- Al0.48In0.52As (film, lattice matched to InP, delta-doped, during MBE growth, concentration-dependent diffusion, for Be, 673 to 803 K): activation energy of diffusion (experimental) 0.6 eV